Measured properties

By experiment, one obtains for NaBO2(H2O)2 (triclinic, specific gravity) a density of 1.91 g/cm³.

By experiment, one obtains for Bi2Se3 a density of 7.66 g/cm³.

Measurements on Te (rhomb., 293 K) yield a density of 6.24 g/cm³.

Measurements on Fe2O3 (hematite (alpha)) yield a density of 5.271 g/cm³.